Values from experiment

According to lab measurements, Mg3Si2O5(OH)4 (at 589 nm, serpentine, mean index, fibrous or scaly aggregate) has a refractive index of 1.54.

In the laboratory, K2Fe(SO4)2(H2O)6 (at 589 nm) shows a refractive index of 1.476.

According to lab measurements, K2Pt(NO2)3Cl3 (isomer with all NO2 trans to Cl, least principal value) has a refractive index of 1.74.

According to lab measurements, BaNi(CN)4(H2O)4 (at 589 nm, greatest principal value) has a refractive index of 1.658.

In the laboratory, MgO (at 2000 nm, cubic) shows a refractive index of 1.7084.

According to lab measurements, SiC (at 589 nm, carborundum, along c) has a refractive index of 2.69.

According to lab measurements, Na6Mg2(CO3)4CrO4 (at 589 nm) has a refractive index of 1.555.

According to lab measurements, ZnAl2O4 (at 589 nm, gahnite, natural mineral) has a refractive index of 1.82.

In the laboratory, K3NaFeCl6 (at 589 nm, rinneite, in the basal plane) shows a refractive index of 1.588.

According to lab measurements, BaTiO3 (at 632.8 nm, along c, 298 K) has a refractive index of 2.3637.

In the laboratory, Zn0.6Fe0.4S (F-43m, at 589 nm, sphalerite) shows a refractive index of 2.5.

According to lab measurements, KH2PO4 (at 656 nm, -42m, in the basal plane) has a refractive index of 1.5064.